Experimental results

- HBO2 (at 589 nm): refractive index (experimental) 1.62
- ZnS (at 440 nm, cubic): refractive index (experimental) 2.488